Measurements on Rb4C60 (powder, bct, minority phase in x = 3.3 sample) yield a unit cell of a = 11.96 Å, c = 10.98 Å.